Values from experiment

[experimental] HgS (cinnabar): unit cell = a = 4.148 Å, c = 9.496 Å
[experimental] La(OH)2Cl (1s monoclinic): unit cell = c = 6.934 Å